{"formula": "Ge (1S1/2 (L6) state)", "source": "experimental", "exciton binding energy [eV]": 0.0032}
{"formula": "NaCl (tightly bound (Frenkel) exciton)", "source": "experimental", "exciton binding energy [eV]": 0.9}
{"formula": "MoS2 (2H, A exciton series, 77 K)", "source": "experimental", "exciton binding energy [eV]": 0.042}
{"formula": "ZnO (P63mc, wurtzite, A exciton, melt-grown)", "source": "experimental", "exciton binding energy [eV]": 0.06}